{"formula": "Ge (acceptor, dislocation-free hydrogen-grown crystal, for divacancy-hydrogen complex (V2H))", "source": "lab-measured", "defect level above the valence band [meV]": 80}
{"formula": "SiC (acceptor, for Al)", "source": "lab-measured", "defect level above the valence band [meV]": 260}